Values from experiment

composition & method & melting point [°C] \\
\hline
GaPt3 & experiment & 1374 \\
LiTaO3 & experiment & 1650 \\
WCl6 & experiment & 281.5 \\
PbI2 (hexagonal) & experiment & 408 \\
CeS & experiment & 2500 \\
WCl6 & experiment & 292 \\
TeBr2 & experiment & 210 \\
CrSb & experiment & 1110 \\
AsOF3 & experiment & -68 \\
CoGeTe (orthorhombic, incongruent, approximate) & experiment & 725 \\
MgCl2 & experiment & 717 \\
BeCl2 (Ibam, polycrystal, α, approximate) & experiment & 415 \\
Sb2Te3 & experiment & 625 \\
PbTe & experiment & 925 \\
Ba (bcc) & experiment & 725 \\
Al(ClO4)3(H2O)6 & experiment & 120.8 \\
Y3Al5O12 (garnet) & experiment & 1940 \\
Ba3Al2O6 (melts with decomposition) & experiment & 1750 \\
Ga & experiment & 30 \\
S & experiment & 115.36 \\
MgCr2O4 (picrochromite) & experiment & 2350 \\
TiPd (Pm-3m, β, CsCl type, congruent) & experiment & 1400 \\
HfMo2 & experiment & 2299 \\
YCl3 & experiment & 700 \\
Mg12La & experiment & 640 \\
CdGd4S7 (incongruent) & experiment & 1615 \\
PtSn & experiment & 1300 \\
Ti0.85Ru0.15 (βTi solid solution, congruent melting minimum) & experiment & 1550 \\
Na4SiO4 (incongruent) & experiment & 1118 \\
OsO4 & experiment & 40 \\
Zn (triple point temperature) & experiment & 419 \\
Ag2FePbSe4 (orthorhombic, congruent) & experiment & 562 \\